composition & method & transition pressure [kbar] \\
\hline
Mg2SiO4 (Pnma, olivine, to modified spinel, 1273 K) & experiment & 120 \\
Sm4Bi3 (I-43d, anti-Th3P4 type, to isostructural collapsed anti-Th3P4 phase, valence transition) & experiment & 27 \\
Mn2GeO4 (β, to δ phase (Sr2PbO4 structure), approximate, 1073 K) & experiment & 60 \\
ZnS (F-43m, zincblende, to metallic high-pressure phase) & experiment & 150 \\
Cs (Fm-3m, fcc, to collapsed fcc, isostructural) & experiment & 42.5 \\
RbI (Fm-3m, NaCl structure, to CsCl structure (Pm3m)) & experiment & 3.3 \\
MgSiO3 (pyroxene, to beta-Mg2SiO4 plus stishovite, approximate, above 1000 C) & experiment & 180 \\
CeAl2 (γ-Ce-like to α-Ce-like state, approximate) & experiment & 70 \\
SmS (semiconducting, to intermediate-valence metallic phase, approximate, 300 K) & experiment & 6.5 \\
AgCl & experiment & 67 \\
SiO2 (quartz, to coesite, 2023 K) & experiment & 39.1 \\
BaRuO3 (4H, to 6H, 1273 K) & experiment & 30 \\
Se (insulator to metallic state) & experiment & 128 \\
PbSe (Fm-3m, rock salt, to orthorhombic D2h16 structure) & experiment & 43 \\
K0.67Na0.33AlSi3O8 (C2/m, monoclinic, Al,Si disordered, to triclinic C-1, approximate) & experiment & 12 \\
V2O3 (antiferromagnetic insulator, to paramagnetic metal, approximate, 0 K) & experiment & 20 \\
CaB2O4 (I (orthorhombic), to phase II, orthorhombic; treatment at 900 C, 1173 K) & experiment & 12 \\
Fe2SiO4 (Pnma, olivine, to spinel, 1273 K) & experiment & 49 \\
ZnO (P63mc, wurtzite, to rock salt structure, 298 K) & experiment & 88.6 \\
CsNiF3 (CsNiF3-II, to CsNiF3-III, at elevated temperature) & experiment & 50 \\
SmS (semiconducting, NaCl structure, to metallic phase, hydrostatic pressure) & experiment & 6.5 \\
PbTe (Fm-3m, rock-salt, to orthorhombic) & experiment & 55 \\
Co2SiO4 (Pnma, olivine, to spinel, 1173 K) & experiment & 70 \\
CdS (P63mc, wurtzite, to rocksalt, bulk, approximate, 298 K) & experiment & 27 \\
AgF (Fm-3m, rock salt, to CsCl structure, 373 K) & experiment & 26 \\
ZnO (to NaCl structure, 298 K) & experiment & 80 \\
Sn (tetragonal (Sn I), to Sn II, at triple point with liquid, 580 K) & experiment & 31 \\
SrB2O4 (III (orthorhombic), to phase IV, cubic; treatment at 600 C, 873 K) & experiment & 15 \\
Fe2SiO4 (Pnma, olivine, to spinel, 1273 K) & experiment & 52 \\
Ca3Ru2O7 (antiferromagnetic insulating, to orbital-degenerate metallic phase, approximate, T near 0 K) & experiment & 55 \\
SmS (to metallic state) & experiment & 6 \\
Bi (shock-induced, T is initial temperature, 245 K) & experiment & 31.3 \\